Hg2TeBr3 is a semiconductor. Its bandgap is around 2.03 eV. BaHg has no bandgap: it is a metal. CaHg5 is a metal (Eg = 0 eV). Take the bandgap of Rb2Hg6S7 to be approximately 1.55 eV. What is the bandgap of Cs2Hg6S7? It is approximately 1.63 eV. KHgSbSe3 is a semiconductor whose bandgap is 1.85 eV.